Measured properties

## NH4H2PO4 (d36 (= d14 = d25))
Measured results
second-harmonic coefficient: 0.57 pm/V